Measured properties

compound & method & unit cell \\
\hline
TiC0.59N0.31 (Fm-3m, polycrystal, NaCl type) & experiment & a = 4.29 Å \\
Ba(Ca0.5Re0.5)O3 (Fm-3m, (NH4)3FeF6 type) & experiment & a = 8.36 Å \\
Ni13Ti8Si6 (G phase, cubic) & experiment & a = 11.2 Å \\
BaCu8P4 (I4/m) & experiment & a = 10.19 Å, c = 3.88 Å \\
Np2CoGa8 (P4/mmm, Ho2CoGa8 type) & experiment & a = 4.25 Å, c = 11.02 Å \\
(NH4)2PoCl6 (Fm-3m) & experiment & a = 10.35 Å \\
AlPO4 (quartz type (C8)) & experiment & a = 4.9 Å \\
Ti1.87B50 (tetragonal) & experiment & a = 8.83 Å, c = 5.07 Å \\
Ba(Sm0.5Pa0.5)O3 (perovskite, (NH4)3FeF6 structure) & experiment & a = 8.79 Å \\
Al3Ta (tI8) & experiment & a = 3.84 Å \\
TbNi4B (P6/mmm, 298 K) & experiment & a = 5 Å \\
BaTiO3 (P4mm, powder, tetragonal perovskite, 450 nm particles, molten-salt synthesis at 850 C) & experiment & a = 4 Å, c = 4.02 Å \\